Measured properties

## BN (monolayer, hexagonal, 1s, on sapphire, before O2 plasma treatment, for N)
Lab-measured results
core-level binding energy: 397.8 eV